Laboratory data

Researchers measured TiC (Fm-3m, NaCl type, 298 K) and found that its resistivity is 52 μΩ cm.
Researchers measured Cu0.85Zn0.15 (annealed, 293 K) and found that its resistivity is 4.7 μΩ cm.
Researchers measured Np (orthorhombic, 298 K) and found that its resistivity is 122 μΩ cm.
When Yb (ideal, residual resistivity subtracted, 80 K) is measured, the resistivity is 10.8 μΩ cm.
Researchers measured Cu (commercial purity, 99.90% Cu) and found that its resistivity is 1.7 μΩ cm.
When Rb (291 K) is measured, the resistivity is 12.6 μΩ cm.
When C (graphite, approximate value, along c, 298 K) is measured, the resistivity is 6000 μΩ cm.
Researchers measured Y and found that its resistivity is 60 μΩ cm.
When CrSi (cubic) is measured, the resistivity is 129 μΩ cm.
When Ni (293 K) is measured, the resistivity is 7.46 μΩ cm.
When Tc (P63/mmc, hcp, 298 K) is measured, the resistivity is 18.5 μΩ cm.
When Fe0.412Ni0.588 (polycrystal, 273 K) is measured, the resistivity is 19.6 μΩ cm.